Experimental results

Researchers measured SbI3 (hexagonal, 298 K) and found that its formation enthalpy is -100.4 kJ/mol. Researchers measured ThO2 and found that its formation enthalpy is -1240 kJ/mol. Researchers measured SrO2 (tetragonal, 298 K) and found that its formation enthalpy is -633.5 kJ/mol. Researchers measured P4S2 (298 K) and found that its formation enthalpy is -104 kJ/mol. Researchers measured MgI2 (298.15 K) and found that its formation enthalpy is -366.94 kJ/mol. When YF3 is measured, the formation enthalpy is -1718 kJ/mol. Researchers measured KMg3AlSi3O10F2 (fluorphlogopite, ordered, 298.15 K) and found that its formation enthalpy is -6375.5 kJ/mol. Researchers measured CoS (298 K) and found that its formation enthalpy is -85 kJ/mol. Researchers measured Mg2Al4Si5O18 (cordierite, assessed for consistency with phase equilibria, 298 K) and found that its formation enthalpy is -9158.7 kJ/mol. When NbO (298 K) is measured, the formation enthalpy is -408.78 kJ/mol. When SrO2 (298 K) is measured, the formation enthalpy is -630.9 kJ/mol. Researchers measured CdSO4 (298 K) and found that its formation enthalpy is -933.5 kJ/mol. When NH4ClO4 (solid, 298 K) is measured, the formation enthalpy is -290.58 kJ/mol. When Ni6P5 (relative to white phosphorus, 298 K) is measured, the formation enthalpy is -556.3 kJ/mol. Researchers measured InAs (F-43m, zincblende, 298 K) and found that its formation enthalpy is -54.4 kJ/mol. Researchers measured AlO(OH) (boehmite, 298 K) and found that its formation enthalpy is -994 kJ/mol. When Dy(NO3)3(H2O)6 (hexahydrate) is measured, the formation enthalpy is -3042.6 kJ/mol. When La5Pb4 is measured, the formation enthalpy is -621.4 kJ/mol. Researchers measured CaWO4 (298 K) and found that its formation enthalpy is -1645.2 kJ/mol. When LiNbO3 (hexagonal, 298 K) is measured, the formation enthalpy is -1365.2 kJ/mol. When RbF (298 K) is measured, the formation enthalpy is -553.1 kJ/mol. When Ca6Al2(SO4)3(OH)12(H2O)26 (298 K) is measured, the formation enthalpy is -17539 kJ/mol. When YN (298 K) is measured, the formation enthalpy is -299.3 kJ/mol. When SbF3 is measured, the formation enthalpy is -899.4 kJ/mol.